[measured] Si (corrected for carrier velocity spread, 300 K): electron mobility = 0.135 m²/(V s)
[measured] InSb (polycrystal, n-type, 773 K): electron mobility = 0.8 m²/(V s)
[measured] HgTe (F-43m, polycrystal, 5.4e+17 carriers per cm³, zincblende, Hall, 373 K): electron mobility = 1.55 m²/(V s)
[measured] InP (293 K): electron mobility = 0.47 m²/(V s)
[measured] CdS (300 K): electron mobility = 0.021 m²/(V s)
[measured] Hg0.735Cd0.265Te (5.7e+15 carriers per cm³, n-type, Hall, 77 K): electron mobility = 3.7 m²/(V s)
[measured] HgSe (F-43m, polycrystal, 2.2e+18 carriers per cm³, zincblende, Hall, 293 K): electron mobility = 0.73 m²/(V s)
[measured] Si (77 K): electron mobility = 2.1 m²/(V s)
[measured] GaAs (intrinsic material): electron mobility = 0.86 m²/(V s)
[measured] Bi2Te3 (1.9e+19 carriers per cm³, n-type, Te-doped, approximate, 4.2 K): electron mobility = 1 m²/(V s)
[measured] HgTe0.2Se0.8 (F-43m, polycrystal, 7.1e+17 carriers per cm³, zincblende, Hall, 293 K): electron mobility = 1.38 m²/(V s)
[measured] C (P63/mmc, 7.4e+18 carriers per cm³, graphite, majority electrons, in the basal plane, Hall, 300 K): electron mobility = 1.09 m²/(V s)
[measured] In0.5Ga0.5As (In and Ga randomly arranged (disordered alloy), Hall, 50 K): electron mobility = 5 m²/(V s)
[measured] PbSe: electron mobility = 0.118 m²/(V s)
[measured] GaAs (F-43m, zincblende, highest value, Hall, 300 K): electron mobility = 0.85 m²/(V s)